{"formula": "CeVO4 (monoclinic, monazite-type, metastable, prepared by oxidation of CeVO3 below 400 C)", "source": "experimental", "monoclinic angle β [°]": 105}
{"formula": "LaOOH (monoclinic)", "source": "experimental", "monoclinic angle β [°]": 112.5}
{"formula": "KFe3AlSi3O10(OH)2 (annite-1M, 298 K)", "source": "experimental", "monoclinic angle β [°]": 100.6}
{"formula": "CsPO3 (room-temperature form)", "source": "experimental", "monoclinic angle β [°]": 83}
{"formula": "CuP2 (mP12, CuP2 type)", "source": "experimental", "monoclinic angle β [°]": 112.68}
{"formula": "GdNbO4 (M (monoclinic))", "source": "experimental", "monoclinic angle β [°]": 94.37}
{"formula": "Ca3Al2N4 (monoclinic, second polymorph)", "source": "experimental", "monoclinic angle β [°]": 92.1}
{"formula": "BaCa(PO3)4", "source": "experimental", "monoclinic angle β [°]": 90.96}
{"formula": "K2(VO)3(P2O7)2 (β)", "source": "experimental", "monoclinic angle β [°]": 114.98}
{"formula": "MgCl2(H2O)6 (bischofite, monoclinic)", "source": "experimental", "monoclinic angle β [°]": 94}
{"formula": "IrU (B-centred monoclinic cell, Z = 16)", "source": "experimental", "monoclinic angle β [°]": 90.16}
{"formula": "WO3 (α, monoclinic, 133 K)", "source": "experimental", "monoclinic angle β [°]": 91.7}